Values from experiment

As measured, K2Mg(SeO4)2(H2O)6 (at 589 nm, monoclinic Tutton's salt) is found to have a birefringence of 0.017.
Al2Si2O5(OH)4 (at 589 nm, kaolinite, gamma minus alpha) was studied experimentally, and its birefringence equals 0.005.
As measured, AlPO4(H2O)2 (Pbca, at 589 nm, variscite) is found to have a birefringence of 0.03.
As measured, ZrO2 (at 589 nm, baddeleyite) is found to have a birefringence of 0.07.
As measured, LiAlSi2O6 (at 589 nm, spodumene, pale purple gem) is found to have a birefringence of 0.014.
Na2Ca2Si2O7 was studied experimentally, and its birefringence equals 0.003.
ZrSiO4 (I41/amd, at 589 nm, zircon, fired gem type, not low-birefringence green variety) was studied experimentally, and its birefringence equals 0.059.
Al2SiO5 (at 589 nm, fibrolite (sillimanite)) was studied experimentally, and its birefringence equals 0.02.
As measured, SiO2 (quartz, natural gem quartz) is found to have a birefringence of 0.009.
Al2SiO5 (P-1, at 589 nm, kyanite) was studied experimentally, and its birefringence equals 0.016.
As measured, NaNO3 (at 589 nm) is found to have a birefringence of 0.25.
Na4AlBeSi4O12Cl (tugtupite, natural mineral) was studied experimentally, and its birefringence equals 0.006.